Measured properties

compound	formation enthalpy (measured) [kJ/mol]
SrUO3 (298.15 K)	-1672.6
Ca(OH)2 (298 K)	-983.2
Li2HfO3 (monoclinic, 298 K)	-1774
CuO (298 K)	-165.3
NaCa2Mg4Al(Al2Si6O22)(OH)2 (pargasite, 298.15 K)	-12623
NH4CN (298 K)	0.42
KBr (298 K)	-392
CaTiO3 (orthorhombic perovskite, 298 K)	-1660.6
MgCl2 (298.15 K)	-642
La0.27H0.73	-62
PbS (galena, 298 K)	-98.32
P4O10	-2980
UO2SeO3 (α, 298.15 K)	-1522.1
TiBr2 (298 K)	-405.85
GdCl3(H2O)6 (monoclinic)	-2863
GaP (cubic, 298 K)	-102.5
TiC (Fm-3m, NaCl type, 298 K)	-184
Si3N4 (P31c, α)	-850.9
Sb4O6 (orthorhombic, 298 K)	-1417
TaC0.724 (298 K)	-113.5
AgCl (cerargyrite, 298.15 K)	-127
Be(OH)2 (α, 298 K)	-907.1
SrF2 (298.15 K)	-1217
KAlSi2O6 (leucite, 298 K)	-3019
Sb2O5 (298 K)	-993.75
Zr5Si3	-613
BaF2 (298 K)	-1201
HfC (cubic, 298 K)	-218.8
TlCl3(H2O)4 (298.15 K)	-1503.7
V5Si3 (tetragonal, 298 K)	-431
Cr2Se3 (γ, 298 K)	-246.7
LiAlSi2O6 (β-spodumene, 298 K)	-3019